Measurements on Ti3SiC2 (ceramic, hexagonal MAX phase, 298 K) yield a thermal conductivity of 43 W/(m K).
By experiment, one obtains for AlN (ceramic, >99.6% pure, 373 K) a thermal conductivity of 130 W/(m K).
By experiment, one obtains for MgO (smoothed by polynomial fit, 1200 K) a thermal conductivity of 9.116 W/(m K).
By experiment, one obtains for Au (listed for metal coatings, 298 K) a thermal conductivity of 317 W/(m K).
Measurements on Al2O3 (trigonal) yield a thermal conductivity of 35 W/(m K).
By experiment, one obtains for TiB2 (hexagonal) a thermal conductivity of 109 W/(m K).
Measurements on P (white, 300 K) yield a thermal conductivity of 0.235 W/(m K).
By experiment, one obtains for Th (273 K) a thermal conductivity of 49.3 W/(m K).
Measurements on Gd3Sc2Ga3O12 (Ia-3d, garnet, lightly Cr,Nd-doped, 300 K) yield a thermal conductivity of 6 W/(m K).
By experiment, one obtains for HfN a thermal conductivity of 21.65 W/(m K).
Measurements on Bi2Te3 (polycrystal, total, n-type, sample 2, 300 K) yield a thermal conductivity of 0.8 W/(m K).
Measurements on Ba6Dy2Al4O15 (ceramic, monoclinic, about 96% dense, from diffusivity with calculated heat capacity, 1073 K) yield a thermal conductivity of 1.08 W/(m K).
Measurements on SiO2 (amorphous, film, sputtered, density 2220 kg/m3, 298 K) yield a thermal conductivity of 1 W/(m K).
Measurements on Al (473 K) yield a thermal conductivity of 219.8 W/(m K).
By experiment, one obtains for AlN (ceramic, sintered with Y2O3-CaC2 additive, 1850 C, 4 h, 25 MPa) a thermal conductivity of 223 W/(m K).
Measurements on Au0.504Ag0.496 (approximate, composition converted from wt%, 77 K) yield a thermal conductivity of 24 W/(m K).
Measurements on CaCO3 (R-3c, calcite, orientation average from single-crystal values, 373 K) yield a thermal conductivity of 3.9 W/(m K).
Measurements on NaCl (300 K) yield a thermal conductivity of 6.4 W/(m K).
Measurements on Re (P63/mmc, hcp, 300 K) yield a thermal conductivity of 47.9 W/(m K).
Measurements on BeO (ceramic, variable material, about 175 lb/ft3 density, 297 K) yield a thermal conductivity of 208 W/(m K).
By experiment, one obtains for AlN (ceramic, hot pressed, typical value) a thermal conductivity of 180 W/(m K).
By experiment, one obtains for Mo (473 K) a thermal conductivity of 131 W/(m K).
Measurements on Al2O3 (approximate value, 298 K) yield a thermal conductivity of 37 W/(m K).
By experiment, one obtains for C (polycrystal, diamond, CVD, 298 K) a thermal conductivity of 2000 W/(m K).
Measurements on Al2O3 (hexagonal, 978 K) yield a thermal conductivity of 7.53 W/(m K).
By experiment, one obtains for AgCl (fcc, 278 K) a thermal conductivity of 1.15 W/(m K).
Measurements on SiC (polycrystal, 300 K) yield a thermal conductivity of 107 W/(m K).
Measurements on Au (fcc, 273 K) yield a thermal conductivity of 311.4 W/(m K).
Measurements on Y3Al5O12 (Ia-3d, ceramic, garnet, Nd-doped, transparent ceramic, 298 K) yield a thermal conductivity of 10 W/(m K).
Measurements on CoSb3 (skutterudite, lattice part) yield a thermal conductivity of 10.5 W/(m K).
By experiment, one obtains for Si (film, polycrystalline CMOS gate poly-Si film) a thermal conductivity of 17 W/(m K).
By experiment, one obtains for Ba24Ga15Ge85 (Type III clathrate, n-type, approximate, reported as temperature-independent) a thermal conductivity of 0.85 W/(m K).